## NaCl (Fm-3m, B1, to B2 structure, approximate, 298 K)
Measured results
transition pressure: 30 GPa

## LaAlO3 (to cubic perovskite (octahedral tilt vanishes))
Measured results
transition pressure: 14 GPa

## Pm (c (cubic close-packed), to hR24)
Measured results
transition pressure: 18 GPa

## KCl (Fm-3m, B1 (NaCl structure), to B2 (CsCl structure), under shock compression, approximate)
Measured results
transition pressure: 2 GPa

## La2O3 (P-3m1, A-type, to hexagonal superlattice, onset)
Measured results
transition pressure: 4 GPa

## Si (I41/amd, Si-II (β-tin), to rhombohedral R8, on pressure decrease)
Measured results
transition pressure: 10 GPa

## KNbO3 (tetragonal perovskite, to cubic, approximate, 298 K)
Measured results
transition pressure: 9 GPa

## Se (trigonal, metallization)
Measured results
transition pressure: 12 GPa

## KBr (Fm-3m, NaCl type, to CsCl type)
Measured results
transition pressure: 1.8 GPa

## BiMnO3 (C2/c, monoclinic C2/c, to monoclinic P2_1/c, 298 K)
Measured results
transition pressure: 1 GPa

## SnBr2I2 (to amorphous and metallic, approximate)
Measured results
transition pressure: 20 GPa

## Gd (kink in shock Hugoniot, second-order electronic transition, not structural, shock-heated)
Measured results
transition pressure: 54 GPa

## Bi (tetragonal host-guest, to cI2-W type, upper limit of host-guest phase)
Measured results
transition pressure: 7.7 GPa

## Zr0.904Y0.192O2.096 (cubic, onset under shock loading, to unidentified high-pressure phase, along [100])
Measured results
transition pressure: 53 GPa

## Mg3Al2Si3O12 (garnet, to perovskite, 1100 K)
Measured results
transition pressure: 30 GPa

## HfO2 (to first high-pressure orthorhombic phase)
Measured results
transition pressure: 5 GPa

## RbCl (Fm-3m, NaCl type, to CsCl type (coordination 6 to 8))
Measured results
transition pressure: 0.5 GPa

## PbS (Fm-3m, B1, to orthorhombic GeS type (B16), Pnma)
Measured results
transition pressure: 2.5 GPa

## Si (P63/mmc, hcp (Si VII), to fcc (Si VIII), on compression)
Measured results
transition pressure: 79 GPa

## CO2 (I, to phase III (orthorhombic), majority of experiments)
Measured results
transition pressure: 12 GPa

## Ge (to Ge-II, 300 K)
Measured results
transition pressure: 11 GPa

## CaSe (Fm-3m, NaCl type, to CsCl type (coordination 6 to 8))
Measured results
transition pressure: 38 GPa

## CsMnO4 (between modifications I and II, 273 K)
Measured results
transition pressure: 1.6 GPa

## KCN (III, to IV, 323 K)
Measured results
transition pressure: 2.3 GPa

## MgGeO3 (orthopyroxene, to ilmenite, 970 K)
Measured results
transition pressure: 2.8 GPa

## I2 (bco iodine-II, to bct iodine-III)
Measured results
transition pressure: 43 GPa

## HgTe (F-43m, zincblende, to cinnabar structure)
Measured results
transition pressure: 1.4 GPa

## BiFeO3 (intermediate high-pressure phase, to orthorhombic Pnma)
Measured results
transition pressure: 11 GPa

## AlAs (F-43m, zincblende, to NiAs structure, on loading)
Measured results
transition pressure: 12 GPa

## ZnS (F-43m, zinc-blende, to NaCl structure, 298 K)
Measured results
transition pressure: 15 GPa

## HgBr2 (I, to II, 473 K)
Measured results
transition pressure: 0.26 GPa

## TlNO3 (II, to phase III, 367.7 K)
Measured results
transition pressure: 0.29 GPa